Task: give the experimental result for Tl.
Answer: Grüneisen parameter 2.25

Q: What Grüneisen parameter has been measured for Ag (high-temperature harmonic limit, corrected to fixed volume)?
A: 2.35.

Task: give the experimental result for NaI (Fm-3m, NaCl structure).
Answer: Grüneisen parameter 1.71

Task: give the experimental result for Al (high-temperature harmonic limit, corrected to fixed volume).
Answer: Grüneisen parameter 2.16

Q: What Grüneisen parameter has been measured for Na (from thermal expansion data, 298 K)?
A: 1.25.

Q: What Grüneisen parameter has been measured for Pt (from measured expansion, compressibility, heat capacity, 298 K)?
A: 2.54.

Q: What Grüneisen parameter has been measured for MgF2 (P42/mnm, rutile, using Hill average bulk modulus, 293 K)?
A: 1.211.

Task: give the experimental result for Pb (at normal volume (V/V0 = 1)).
Answer: Grüneisen parameter 2.78

Task: give the experimental result for Rh (Fm-3m, fcc).
Answer: Grüneisen parameter 2.43

Task: give the experimental result for Zn3P2.
Answer: Grüneisen parameter 1.4

Q: What Grüneisen parameter has been measured for Al2SiO5 (Pnnm, andalusite, 298 K)?
A: 1.283.

Q: What Grüneisen parameter has been measured for TlCl (298 K)?
A: 2.3.

Q: What Grüneisen parameter has been measured for Zn?
A: 2.1.

Q: What Grüneisen parameter has been measured for KBr (high-temperature limit)?
A: 1.49.

Task: give the experimental result for Ca.
Answer: Grüneisen parameter 1.1

Q: What Grüneisen parameter has been measured for LiI?
A: 2.19.

Q: What Grüneisen parameter has been measured for AgSbTe2 (approximate value)?
A: 2.

Task: give the experimental result for ZnO (298 K).
Answer: Grüneisen parameter 0.64

Q: What Grüneisen parameter has been measured for BeAl2O4 (olivine, 298 K)?
A: 1.272.

Q: What Grüneisen parameter has been measured for Mg2SiO4 (298 K)?
A: 1.154.

Task: give the experimental result for GaSb (high-temperature value).
Answer: Grüneisen parameter 0.75

Q: What Grüneisen parameter has been measured for MnO (400 K)?
A: 1.51.

Q: What Grüneisen parameter has been measured for Se (thermodynamic)?
A: 1.59.

Q: What Grüneisen parameter has been measured for Cr?
A: 1.3.